Values from experiment

compound	melting point (measured) [K]
Bi4Te5 (incongruent, peritectic decomposition)	813
MoC	2840
MgKP3O9	1176
H2 (solid, at 1 atm)	13.95
InBr	558.35
Mn3Al2Si3O12 (cubic)	1470
InBr	563
BaCl2	1240
Na2HPO4(H2O)12 (incongruent)	309
Cu (ITS-90 fixed point)	1357.8
ZrC0.81	3693
Ta (body-centered, approximate value)	3300
CaTiSiO5	1673
GdTe (cubic, column does not distinguish melting from decomposition)	2144
CaRbP3O9	1180
P4N4Br8 (cyclic tetramer)	475
HfO2	3183
Yb	1087
ZnSnAs2	1051
TeCl2	488
Tl (Im-3m, bcc)	576.2
S2F2 (S=SF2 isomer)	108
SiO2 (high cristobalite)	1998
Hf (uncertain)	2495